Experimental results

Task: give the experimental result for Mo (Im-3m, bcc, 293 K).
Answer: thermal conductivity 142 W/(m K)

Task: give the experimental result for TiN (300 K).
Answer: thermal conductivity 19.2 W/(m K)

Q: What thermal conductivity has been measured for Bi2Te3 (3e+17 carriers per cm³, n-type, carriers at 77 K, 150 K)?
A: 3.5 W/(m K).

Task: give the experimental result for Ti (commercially pure, grade 2, 173 K).
Answer: thermal conductivity 26.8 W/(m K)